According to lab measurements, SrO has a melting point of 2665 °C. In the laboratory, AgI (β (high-temperature form)) shows a melting point of 558 °C. According to lab measurements, Mn1.08Bi (quenched high temperature phase, incongruent, peritectic) has a melting point of 446 °C. In the laboratory, Zn4Sb3 (β) shows a melting point of 567 °C. In the laboratory, Os shows a melting point of 3050 °C. According to lab measurements, TlClO4 (cubic) has a melting point of 501 °C. In the laboratory, TiO2 (tetragonal) shows a melting point of 1900 °C. In the laboratory, HgS shows a melting point of 850 °C. In the laboratory, Li (Im-3m, bcc) shows a melting point of 179 °C. In the laboratory, SiB6 (orthorhombic) shows a melting point of 1864 °C. According to lab measurements, Al2O3 has a melting point of 2059 °C. According to lab measurements, ZrO2 (in air) has a melting point of 2706 °C. In the laboratory, TeCl2 (amorphous) shows a melting point of 208 °C. According to lab measurements, SrBr2 has a melting point of 630 °C. In the laboratory, LiClO4(H2O) (congruent, monohydrate) shows a melting point of 149 °C. According to lab measurements, (KF)2(HF)5 has a melting point of 64.3 °C. According to lab measurements, MgSO4 has a melting point of 1127 °C. In the laboratory, TiO2 (tetragonal) shows a melting point of 1843 °C. In the laboratory, Na2SO4 (anhydrous residue of heated mirabilite) shows a melting point of 884 °C. In the laboratory, MgAl2O4 (spinel) shows a melting point of 2140 °C. In the laboratory, SrCl2 shows a melting point of 868 °C. According to lab measurements, BiCl3 has a melting point of 233.4 °C. According to lab measurements, PbMoO4 (scheelite type) has a melting point of 1060 °C. In the laboratory, CsAl(SO4)2(H2O)12 (alum, hydrate melting, also its transition point) shows a melting point of 122 °C.